Values from experiment

## Ca10(CrO4)6(OH)2 (P63/m, apatite)
Experimental results
unit cell: a = 9.66 Å

## Mn0.622N0.378 (η, f.c. tetragonal, 37.8 at.% N, face-centred tetragonal cell)
Experimental results
unit cell: a = 4.2 Å, c = 4.04 Å

## (BiS)1.11NbS2 (BiS (Q) sublattice of misfit layer compound)
Experimental results
unit cell: a = 5.75 Å, b = 36.16 Å, c = 23 Å

## FeTe (P63/mmc, NiAs type)
Experimental results
unit cell: a = 3.81 Å, c = 5.68 Å

## PuMnO3 (perovskite, pseudocubic one-formula cell)
Experimental results
unit cell: a = 3.86 Å

## Co2O3 (hexagonal)
Experimental results
unit cell: a = 4.64 Å, c = 5.75 Å

## Zn(OH)2 (orthorhombic)
Experimental results
unit cell: a = 5.16 Å, b = 8.53 Å, c = 4.92 Å

## LaCo5 (hexagonal RT5 structure)
Experimental results
unit cell: c = 3.98 Å

## SrPb3 (tetragonally distorted L1_2)
Experimental results
unit cell: a = 4.95 Å, c = 5.02 Å

## Tb
Experimental results
unit cell: a = 3.6 Å, c = 5.7 Å

## NH4IO3 (perovskite, distorted perovskite, multiple cell)
Experimental results
unit cell: b = 9.2 Å, c = 9.2 Å

## Ag1.6Li0.3Al10.7O17 (R-3m, film, β''-Al2O3 type, single-crystal film)
Experimental results
unit cell: a = 5.6 Å, c = 33.46 Å

## Mg4Si6O15(OH)2(H2O)6 (sepiolite)
Experimental results
unit cell: a = 5.28 Å

## RbScO2 (P-6m2, powder, β)
Experimental results
unit cell: a = 3.25 Å, c = 12.8 Å

## Bi7Te3 (R-3m, hedleyite)
Experimental results
unit cell: a = 4.47 Å, c = 119 Å

## Cs2Mo6Te6 (P63/m)
Experimental results
unit cell: c = 4.6 Å

## CdSb (Be)
Experimental results
unit cell: a = 6.47 Å, b = 8.25 Å, c = 8.53 Å

## Na6.35Ca3.65(SO4)6F1.65 (P63/m, apatite)
Experimental results
unit cell: a = 9.44 Å, c = 6.92 Å

## Ga4Yb (Ga4Ca type)
Experimental results
unit cell: a = 6.15 Å, b = 6.11 Å, c = 6.08 Å

## Sr(In0.5Re0.5)O3 (perovskite, (NH4)3FeF6 type)
Experimental results
unit cell: a = 8.07 Å

## SrMo0.5Ni0.5O3 (tetragonal perovskite, cell of 4 formula units)
Experimental results
unit cell: a = 5.56 Å, c = 7.89 Å

## KGaSnSe4 (α, tetragonal)
Experimental results
unit cell: a = 8.19 Å, c = 6.4 Å

## Ba2Zn(PO3)6
Experimental results
unit cell: a = 21.52 Å, b = 7.28 Å, c = 9.53 Å

## NiO(OH) (powder, γ, hexagonal axes)
Experimental results
unit cell: a = 2.82 Å, c = 20.65 Å